According to lab measurements, YF3 (3s, for Y) has a core-level binding energy of 396 eV.